{"formula": "Ni", "source": "measured", "Curie temperature [°C]": 357.2}
{"formula": "Sr2FeMoO6 (perovskite)", "source": "measured", "Curie temperature [°C]": 146}
{"formula": "BaFe11.6Co0.2Zr0.2O19 (powder, M-type hexaferrite, treated at 1070 C)", "source": "measured", "Curie temperature [°C]": 403}
{"formula": "Ni0.99Co0.01Mn0.02Fe1.9O4 (polycrystal)", "source": "measured", "Curie temperature [°C]": 585}